Laboratory data

[measured] Al2O3 (in the basal plane, 2000 K): linear thermal expansion coefficient = 10.75 10⁻⁶/K
[measured] Al2O3 (R-3c, sapphire, along c, 1073 K): linear thermal expansion coefficient = 8.5 10⁻⁶/K
[measured] Th0.7Gd0.3O1.85 (293 to 1473 K): linear thermal expansion coefficient = 8.83 10⁻⁶/K
[measured] HfO2 (ceramic, monoclinic, mean up to the upper temperature): linear thermal expansion coefficient = 5.5 10⁻⁶/K
[measured] HfSiO4 (298 to 1273 K): linear thermal expansion coefficient = 3.24 10⁻⁶/K
[measured] MnCr2O4 (spinel): linear thermal expansion coefficient = 9.34 10⁻⁶/K
[measured] CdS (in the basal plane, 77 to 298 K): linear thermal expansion coefficient = 4 10⁻⁶/K
[measured] NaCl (Fm-3m, NaCl structure, 800 K): linear thermal expansion coefficient = 56.2 10⁻⁶/K
[measured] CeSi (293 to 873 K): linear thermal expansion coefficient = 13.9 10⁻⁶/K
[measured] Si: linear thermal expansion coefficient = 3.4 10⁻⁶/K
[measured] BiIn (along a, 300 K): linear thermal expansion coefficient = 60 10⁻⁶/K
[measured] Al2O3 (ceramic, approximate mean, sintered, 298 to 573 K): linear thermal expansion coefficient = 7 10⁻⁶/K
[measured] HfW2O8 (β, cubic): linear thermal expansion coefficient = -5.5 10⁻⁶/K
[measured] Al4Cu9: linear thermal expansion coefficient = 17.6 10⁻⁶/K
[measured] CaCO3 (R-3c, calcite, in the basal plane, 293 to 573 K): linear thermal expansion coefficient = -3.8 10⁻⁶/K
[measured] K0.835Na0.165AlSi3O8 (microcline, along b, 273 to 373 K): linear thermal expansion coefficient = 0.49 10⁻⁶/K
[measured] ThO2 (300 to 1360 K): linear thermal expansion coefficient = 9.1 10⁻⁶/K
[measured] CaZrO3 (monoclinic, 298 to 1273 K): linear thermal expansion coefficient = 10.46 10⁻⁶/K
[measured] VC (293 to 973 K): linear thermal expansion coefficient = 7.26 10⁻⁶/K
[measured] Re (P63/mmc, hcp, 298 to 773 K): linear thermal expansion coefficient = 6.12 10⁻⁶/K
[measured] TiC0.98 (298 K): linear thermal expansion coefficient = 7.4 10⁻⁶/K
[measured] Gd0.7Ca0.3Co0.4Mn0.6O3: linear thermal expansion coefficient = 10.5 10⁻⁶/K
[measured] AlPO4 (AlPO-34, CHA-type, along b, 110 to 460 K): linear thermal expansion coefficient = -9.27 10⁻⁶/K
[measured] Dy (298 K): linear thermal expansion coefficient = 9.95 10⁻⁶/K
[measured] SiC (β, 873 K): linear thermal expansion coefficient = 4.8 10⁻⁶/K
[measured] Ta2O5 (film, dual ion beam sputtered): linear thermal expansion coefficient = 4.4 10⁻⁶/K
[measured] NiFe2O4 (Fd-3m, inverse spinel): linear thermal expansion coefficient = 11 10⁻⁶/K
[measured] Ni0.749Mn0.248Fe0.003 (polycrystal, annealed wire, 0.15-0.3 wt% Si, below 751 K phase transition, 689 K): linear thermal expansion coefficient = 21.7 10⁻⁶/K
[measured] WC (along a, 295 to 673 K): linear thermal expansion coefficient = 5.2 10⁻⁶/K
[measured] Zn (polycrystal, recommended, averaged from single-crystal data, 690 K): linear thermal expansion coefficient = 34 10⁻⁶/K
[measured] Cr2B (300 to 1300 K): linear thermal expansion coefficient = 14.2 10⁻⁶/K
[measured] SiO2 (amorphous, fused quartz, printed only as quartz, 273 to 1273 K): linear thermal expansion coefficient = 0.54 10⁻⁶/K